Reported measurements

Researchers measured TiO (indentation) and found that its hardness is 19.6 GPa. When InP ((111) face) is measured, the hardness is 4.49 GPa. Researchers measured Mg2Si and found that its hardness is 4.5 GPa. When CrNbSiTiZrC5 (film, nominal equimolar metals) is measured, the hardness is 33 GPa. When MgAl2O4 (Fd-3m, ceramic, spinel, transparent ceramic, 1.5 um grains, 0.1 wt% CaO sintering aid) is measured, the hardness is 13.23 GPa. When Al2O3 (298 K) is measured, the hardness is 26 GPa. Researchers measured AlMoNbSiTaTiVZrN8 (film, nominal equimolar metals) and found that its hardness is 37 GPa. Researchers measured Si ((111) face) and found that its hardness is 12 GPa. When Fe3C (orthorhombic, 298 K) is measured, the hardness is 13.1 GPa. Researchers measured Ge (uncoated optical substrate) and found that its hardness is 12.1 GPa. When Nb2O5 (amorphous, film, dual ion beam sputtered, as deposited) is measured, the hardness is 5.6 GPa. When Cr3C2 (orthorhombic, 298 K) is measured, the hardness is 12.7 GPa.